Values from experiment

As measured, Ba0.78Ca0.13Pb0.09TiO3 (ceramic) is found to have a ferroelectric Curie temperature of 150 °C.
As measured, Sr0.75Ba0.25Nb2O6 (P4bm, tetragonal tungsten bronze) is found to have a ferroelectric Curie temperature of 56 °C.
As measured, Pb3MgNb2O9 (ceramic, perovskite, relaxor, from permittivity maximum) is found to have a ferroelectric Curie temperature of -8 °C.
As measured, BaTi0.87Sn0.13O3 (from permittivity maximum) is found to have a ferroelectric Curie temperature of 8 °C.
BaTiO3 (perovskite, first-order, cubic to tetragonal) was studied experimentally, and its ferroelectric Curie temperature equals 120 °C.
Rb2Cd2(SO4)3 (cubic I to monoclinic II transition) was studied experimentally, and its ferroelectric Curie temperature equals -144 °C.
As measured, BaTiO3 (pulled boule crystals, not flux-grown platelets) is found to have a ferroelectric Curie temperature of 131 °C.
Pb0.98La0.02Zr0.5Ti0.5O3 (ceramic, tetragonal, nominal composition, pore-free) was studied experimentally, and its ferroelectric Curie temperature equals 376 °C.